Values from experiment

Researchers measured As2S3 (amorphous, 313 K) and found that its thermal conductivity is 0.167 W/(m K).

Researchers measured SiC (ceramic, 293 K) and found that its thermal conductivity is 180 W/(m K).